Experimental results

Ag7TlSe4 (298 K) was studied experimentally, and its formation enthalpy equals -198 kJ/mol.
As measured, Ca2Al2Si3O10(OH)2 (prehnite, derived from phase equilibrium experiments, 298 K) is found to have a formation enthalpy of -6200 kJ/mol.
As measured, Ca3(PO4)2 (α, 298 K) is found to have a formation enthalpy of -4130 kJ/mol.
As measured, HgS (red, 298 K) is found to have a formation enthalpy of -53 kJ/mol.
Mg3N2 (298 K) was studied experimentally, and its formation enthalpy equals -502 kJ/mol.
As measured, Ca3Hg (298 K) is found to have a formation enthalpy of -118 kJ/mol.
As measured, VF4 (hexagonal, 298 K) is found to have a formation enthalpy of -1400 kJ/mol.
As measured, GaP (F-43m, zincblende, 298.15 K) is found to have a formation enthalpy of -100 kJ/mol.
Mg(OH)2 (amorphous, precipitate, 298 K) was studied experimentally, and its formation enthalpy equals -920 kJ/mol.
YbCl3 (C2/m, monoclinic AlCl3 type, 298 K) was studied experimentally, and its formation enthalpy equals -960 kJ/mol.
As measured, Na2Al2Si3O10(H2O)2 (natrolite, 298.15 K) is found to have a formation enthalpy of -5720 kJ/mol.
As measured, Cr2O3 is found to have a formation enthalpy of -1140 kJ/mol.
MgCe (cubic, 298 K) was studied experimentally, and its formation enthalpy equals -16 kJ/mol.
CoSb2 (298 K) was studied experimentally, and its formation enthalpy equals -54 kJ/mol.
MgS (298.15 K) was studied experimentally, and its formation enthalpy equals -346 kJ/mol.
CuZn was studied experimentally, and its formation enthalpy equals -23 kJ/mol.
TaC0.821 (298 K) was studied experimentally, and its formation enthalpy equals -122 kJ/mol.
BeSO4 (tetragonal) was studied experimentally, and its formation enthalpy equals -1200 kJ/mol.
UTeO5 (schmitterite, selected mean of two calorimetric values, 298.15 K) was studied experimentally, and its formation enthalpy equals -1600 kJ/mol.
As measured, Gd9.33(SiO4)6O2 (oxyapatite, 298 K) is found to have a formation enthalpy of -14400 kJ/mol.
SnTe (cubic) was studied experimentally, and its formation enthalpy equals -61 kJ/mol.
As measured, CrI2 (298 K) is found to have a formation enthalpy of -158 kJ/mol.
NaO2 (298 K) was studied experimentally, and its formation enthalpy equals -262 kJ/mol.
As measured, VCl3 (AsI3 type, 298 K) is found to have a formation enthalpy of -561 kJ/mol.
Ag2Se (α, mean of third-law evaluations of high-temperature measurements, 298.15 K) was studied experimentally, and its formation enthalpy equals -40 kJ/mol.
As measured, GaSe (298 K) is found to have a formation enthalpy of -159 kJ/mol.
Ta2O5 was studied experimentally, and its formation enthalpy equals -2060 kJ/mol.
As measured, CaFe(SiO3)2 (hedenbergite, 298 K) is found to have a formation enthalpy of -2840 kJ/mol.
As measured, Eu2O3 (C, 298 K) is found to have a formation enthalpy of -1730 kJ/mol.
Na2O (Fm-3m, C1 (antifluorite), 298 K) was studied experimentally, and its formation enthalpy equals -418 kJ/mol.
As measured, Ca(H2PO4)2(H2O) (298 K) is found to have a formation enthalpy of -3420 kJ/mol.
As measured, HgS (cinnabar, 298 K) is found to have a formation enthalpy of -53 kJ/mol.